{"formula": "KF (298 K)", "source": "lab-measured", "volume thermal expansion coefficient [10⁻⁶/K]": 100}
{"formula": "K (273 K)", "source": "lab-measured", "volume thermal expansion coefficient [10⁻⁶/K]": 228.2}